Laboratory data

- AgSbS2 (298 K): formation enthalpy (experimental) -103 kJ/mol
- Na6Si2O7 (298 K): formation enthalpy (experimental) -3580 kJ/mol
- Fe3Al2Si3O12 (Ia-3d, almandine, assessed for consistency with phase equilibria, 298 K): formation enthalpy (experimental) -5270 kJ/mol
- Ce2S3 (I-43d, D7_3 type, cubic, 298 K): formation enthalpy (experimental) -1190 kJ/mol
- Nb2N (298 K): formation enthalpy (experimental) -249 kJ/mol
- UOBr3 (298 K): formation enthalpy (experimental) -954 kJ/mol
- ZnF2 (P42/mnm, rutile): formation enthalpy (experimental) -764 kJ/mol
- SnI2 (298 K): formation enthalpy (experimental) -144 kJ/mol